Q: What electron mobility has been measured for Mg2Si (Fm-3m, antifluorite)?
A: 400 cm²/(V s).

Task: give the experimental result for GaAs (semi-insulating, Cr-doped, LEC-grown, 1.2e8 ohm cm, Hall, 300 K).
Answer: electron mobility 5770 cm²/(V s)

Task: give the experimental result for InP (film, 8.2e+13 carriers per cm³, n-type epitaxial layer, not intentionally doped, Hall, 77 K).
Answer: electron mobility 34000 cm²/(V s)

Task: give the experimental result for CdO (cubic, 300 K).
Answer: electron mobility 100 cm²/(V s)